{"formula": "C (hexagonal, for C-C, 298 K)", "source": "experimental", "bond length [Å]": 1.4}
{"formula": "Al2SiO5 (sillimanite, mean, octahedral Al1 site, for Al-O)", "source": "experimental", "bond length [Å]": 1.9}
{"formula": "CaCo2P2 (I4/mmm, ThCr2Si2 type, for P-P)", "source": "experimental", "bond length [Å]": 2.5}
{"formula": "MoO2 (distorted rutile, short metal-metal distance in pairs along rutile c axis, for Mo-Mo)", "source": "experimental", "bond length [Å]": 2.5}
{"formula": "YB12 (Fm-3m, cubic D2f, for Y-B)", "source": "experimental", "bond length [Å]": 2.8}
{"formula": "SiO2 (P42/mnm, stishovite, average, for Si-O)", "source": "experimental", "bond length [Å]": 1.8}
{"formula": "Ni5P4 (P(3)-P(2), for P-P)", "source": "experimental", "bond length [Å]": 2.2}
{"formula": "PtI4 (ZrCl4 type, shortest of the inequivalent bonds, for Pt-I)", "source": "experimental", "bond length [Å]": 2.7}
{"formula": "Mg2SiO4 (γ-spinel, average distance, for Mg-O)", "source": "experimental", "bond length [Å]": 2.1}
{"formula": "S (α, for S-S, 298 K)", "source": "experimental", "bond length [Å]": 2.1}
{"formula": "MoTe2 (CdX2 type, for Mo-Te)", "source": "experimental", "bond length [Å]": 2.7}
{"formula": "(NH4)2CrO4 (C2/m, monoclinic, shortest Cr-O bond, uncorrected for librational motion, for Cr-O)", "source": "experimental", "bond length [Å]": 1.6}
{"formula": "Fe2Mo3O8 (P63mc, kamiokite, mean, tetrahedral Fe site, for Fe-O)", "source": "experimental", "bond length [Å]": 2}
{"formula": "MnZn2(OH)2SiO4 (hodgkinsonite, to non-hydroxyl O, octahedral Mn, for Mn-O)", "source": "experimental", "bond length [Å]": 2.2}
{"formula": "Ca2VO4Cl (Pbcm, spodiosite, V-O(2), for V-O)", "source": "experimental", "bond length [Å]": 1.7}
{"formula": "MgCO3 (R-3c, magnesite, for Mg-O)", "source": "experimental", "bond length [Å]": 2.1}